[experimental] Cu (fcc, 293 K): resistivity = 1.7 μΩ cm
[experimental] V5Si3 (film, 293 K): resistivity = 92 μΩ cm
[experimental] TiN (Fm-3m, rock-salt (B1), at liquid air temperature): resistivity = 8.1 μΩ cm
[experimental] Pb (298 K): resistivity = 20 μΩ cm
[experimental] Rh (polycrystal, 273.2 K): resistivity = 4.3 μΩ cm
[experimental] NiNb3S6 (layered crystal, 298 K): resistivity = 220 μΩ cm
[experimental] MoGe2: resistivity = 153 μΩ cm
[experimental] Mg (hexagonal, along a, 293 K): resistivity = 4.5 μΩ cm
[experimental] W (293 K): resistivity = 5.5 μΩ cm
[experimental] Ce (298 K): resistivity = 75 μΩ cm
[experimental] Ni0.799Fe0.170Mo0.031: resistivity = 60 μΩ cm
[experimental] Cu0.706Zn0.294 (70 wt% Cu, 350 K): resistivity = 6.7 μΩ cm